SiO2 (P3221, (1-100) face, α-quartz, cube corner tip, 5000 uN load) by measurement -> nanoindentation hardness 16.6 GPa
GaAs (F-43m, zincblende, approximate average contact pressure after onset of plastic deformation) by measurement -> nanoindentation hardness 8 GPa
TiO2 (film, deposited at 1e-3 mbar O2) by measurement -> nanoindentation hardness 8.13 GPa
Si0.8Ge0.2 (polycrystal, n-type, spark plasma sintered) by measurement -> nanoindentation hardness 13.7 GPa
Ti (polycrystal, dynamic hardness, selective laser melted at 200 mm/s, fine-grained with residual stress) by measurement -> nanoindentation hardness 3.66 GPa
SiO2 (amorphous, fused quartz, Berkovich tip, 1000 uN load) by measurement -> nanoindentation hardness 9.1 GPa
Al2O3 (amorphous, film, at 11 nm depth, 69 nm film on Si) by measurement -> nanoindentation hardness 12 GPa
Ta (433.6 K) by measurement -> nanoindentation hardness 1.03 GPa
Si (substrate, indentation depth 140 nm) by measurement -> nanoindentation hardness 10.5 GPa
ZnO (along a) by measurement -> nanoindentation hardness 2 GPa
NbN (film, homogeneous film of the individual layer material) by measurement -> nanoindentation hardness 17 GPa
C (amorphous, film, diamond-like carbon, hydrogen-free DLC, filtered arc deposited) by measurement -> nanoindentation hardness 73 GPa
Ti0.45Cr0.55N (film, vacuum-arc coating, 0.5 kV pulsed bias) by measurement -> nanoindentation hardness 31.6 GPa
Au (film, 500 nm film on Si, grain size 39 nm, pile-up corrected, average for depth/thickness above 0.2) by measurement -> nanoindentation hardness 1.53 GPa
TiB2 by measurement -> nanoindentation hardness 34.8 GPa
Ti0.71Cr0.29N (film, vacuum-arc coating, 0.5 kV pulsed bias) by measurement -> nanoindentation hardness 30.4 GPa
Au (film, 2000 nm thick film on silicon, extrapolated to infinite depth) by measurement -> nanoindentation hardness 1.06 GPa
MgO (substrate material) by measurement -> nanoindentation hardness 9 GPa
Ca10(PO4)6(OH)2 (ceramic, hydroxyapatite, spark plasma sintered) by measurement -> nanoindentation hardness 7.1 GPa
CdTe (bulk sample) by measurement -> nanoindentation hardness 0.8 GPa
ZrO2 (ceramic, 96.9% dense, sintered at 1300 C, some carbon contamination, 40 mN load) by measurement -> nanoindentation hardness 13.76 GPa
Si ((100) face) by measurement -> nanoindentation hardness 11.4 GPa
TiN (film) by measurement -> nanoindentation hardness 25 GPa
BN (F-43m, film, cubic, highest value observed, epitaxial film on diamond) by measurement -> nanoindentation hardness 73 GPa
Ta2O5 (amorphous, film, 70 nm film on Si, 25 nm depth) by measurement -> nanoindentation hardness 8.9 GPa
Bi2Te3 (R-3m, film, rhombohedral, c-axis textured, deposited at 250 °C, 29 nm crystallites) by measurement -> nanoindentation hardness 4 GPa
Ta2O5 (film, PVD film on Ti-6Al-4V substrate) by measurement -> nanoindentation hardness 5.2 GPa
TiN (film, approximate, columnar coating on M2 steel, 298 K) by measurement -> nanoindentation hardness 15 GPa
Al2O3 (amorphous, film, 70 nm film on Si, 25 nm depth) by measurement -> nanoindentation hardness 12.3 GPa
TiN (Fm-3m, film, NaCl type, vacuum-arc coating, 0.5 kV pulsed bias, compressively stressed) by measurement -> nanoindentation hardness 36.2 GPa
Hf33.7Nb15Ti18.5V5.64Zr13.5N13.7 (Fm-3m, film, NaCl type fcc, deposited at -200 V bias) by measurement -> nanoindentation hardness 58 GPa
CrN (Fm-3m, film, NaCl type, magnetron sputtered film) by measurement -> nanoindentation hardness 21 GPa